MgSiO3 (enstatite) was studied experimentally, and its melting point equals 1560 °C.
As measured, ZrO2 is found to have a melting point of 2680 °C.
As measured, Fe (ingot iron, approximate) is found to have a melting point of 1540 °C.
As measured, VO (face-centred cubic, NaCl type) is found to have a melting point of 1790 °C.